Experimental results

(Na0.2Bi0.2Ca0.2Sr0.2Ba0.2)TiO3 by measurement -> breakdown field 110 kV/cm
Bi0.52Ba0.33Na0.15Fe0.52Ti0.33Nb0.15O3 (ceramic, average breakdown strength) by measurement -> breakdown field 420 kV/cm
Na0.42Bi0.42Ca0.16Ti0.84Hf0.16O3 (ceramic, critical field in P-E loops at 20 Hz, mixed R3c and P4bm, nominal composition) by measurement -> breakdown field 120 kV/cm
GaAs (film, low-temperature-grown (180-250 C) on semi-insulating GaAs) by measurement -> breakdown field 500 kV/cm
(Bi0.2Na0.2K0.2Ba0.2Ca0.2)TiO3 (ceramic) by measurement -> breakdown field 129 kV/cm
Na0.44Bi0.44Ca0.12Ti0.88Hf0.12O3 (ceramic, critical field in P-E loops at 20 Hz, mixed R3c and P4bm, nominal composition) by measurement -> breakdown field 130 kV/cm
GaAs (resistivity 1e7 ohm cm) by measurement -> breakdown field 350 kV/cm
Ca0.5Sr0.5TiO3 (ceramic) by measurement -> breakdown field 270 kV/cm
(Ca0.5Sr0.5)0.99Mg0.01TiO3 (ceramic) by measurement -> breakdown field 460 kV/cm
PbZrO3 (film, perovskite, 260-270 nm film with thin LaNiO3 interlayer on Pt/mica, Weibull 63.2%) by measurement -> breakdown field 784.1 kV/cm
Pb0.88Ca0.12ZrO3 (film, perovskite, antiferroelectric film annealed at 650 C) by measurement -> breakdown field 2787 kV/cm
InP by measurement -> breakdown field 250 kV/cm